Reported measurements

Task: give the experimental result for Fe2O3 (Fe 2p3/2, for Fe).
Answer: core-level binding energy 711.1 eV

Task: give the experimental result for In (4s, for In).
Answer: core-level binding energy 122.9 eV

Task: give the experimental result for Ru(NH3)5Br3 (3d5/2, for Ru).
Answer: core-level binding energy 281.8 eV

Task: give the experimental result for Au (4p3/2 (N3), for Au).
Answer: core-level binding energy 546 eV

Q: What core-level binding energy has been measured for CuIn0.7Ga0.3Se2 (film, Se 3d5/2, relative to valence band maximum, Cu-poor surface, for Se)?
A: 53.52 eV.

Task: give the experimental result for V2O5 (2p3/2, C 1s = 285.0 eV reference, for V).
Answer: core-level binding energy 517.6 eV

Q: What core-level binding energy has been measured for Zn (3s, relative to Fermi level, for Zn)?
A: 139.8 eV.

Q: What core-level binding energy has been measured for SiO2 (amorphous, film, O 1s, approximate, oxide on Si wafer, for O, 298 K)?
A: 533 eV.

Task: give the experimental result for I (3d5/2, for I).
Answer: core-level binding energy 619.3 eV

Q: What core-level binding energy has been measured for Zn (3p1/2, for Zn)?
A: 91 eV.

Task: give the experimental result for CdS (film, cubic, 3d5/2, PEG-assisted nanocrystalline film, C 1s at 284.88 eV, for Cd).
Answer: core-level binding energy 403.75 eV

Task: give the experimental result for Yb2O3 (O 1s, average of database entries, for O).
Answer: core-level binding energy 530.7 eV

Q: What core-level binding energy has been measured for Y (2p1/2, for Y)?
A: 2153.5 eV.

Task: give the experimental result for Bi24O31Br10 (powder, 3d3/2, C 1s at 284.6 eV, nanosheets, for Br).
Answer: core-level binding energy 69.4 eV

Task: give the experimental result for Pd (3d5/2, standard value for metallic Pd, for Pd).
Answer: core-level binding energy 335.6 eV

Task: give the experimental result for V (M1, for V).
Answer: core-level binding energy 66 eV

Task: give the experimental result for In2O (3d5/2, for In).
Answer: core-level binding energy 444 eV

Q: What core-level binding energy has been measured for Pr (M5, for Pr)?
A: 931 eV.

Q: What core-level binding energy has been measured for CaCO3 (1s, C1s at 285.0 eV, for O)?
A: 532 eV.

Task: give the experimental result for LiBr (2p3/2, for Br).
Answer: core-level binding energy 1548.8 eV

Q: What core-level binding energy has been measured for (ZrO2)0.91(Y2O3)0.09 (film, 3d5/2, 1 nm film on Si(100), C 1s at 285.0 eV, for Zr)?
A: 183 eV.

Q: What core-level binding energy has been measured for Ta (3p1/2, for Ta)?
A: 2469 eV.

Q: What core-level binding energy has been measured for YBa2Cu3O7 (2p1/2 (L2), for Cu)?
A: 953 eV.

Task: give the experimental result for Co (3p, for Co).
Answer: core-level binding energy 59.4 eV

Q: What core-level binding energy has been measured for K3Fe(CN)6 (2p3/2, for Fe)?
A: 709.9 eV.

Task: give the experimental result for Yb (4p3/2, for Yb).
Answer: core-level binding energy 339.5 eV

Task: give the experimental result for Hf (5p3/2, for Hf).
Answer: core-level binding energy 31 eV

Q: What core-level binding energy has been measured for Ag (3d5/2, relative to Fermi level, for Ag)?
A: 368.22 eV.

Q: What core-level binding energy has been measured for Cu2ZnSnS4 (film, 3d5/2; pulsed laser deposited, annealed, for Sn)?
A: 486 eV.

Q: What core-level binding energy has been measured for Bi (4p1/2, for Bi)?
A: 805.2 eV.

Q: What core-level binding energy has been measured for Cu2O (powder, Cu 2p, for Cu)?
A: 932.5 eV.

Task: give the experimental result for Pm (3d3/2, for Pm).
Answer: core-level binding energy 1052 eV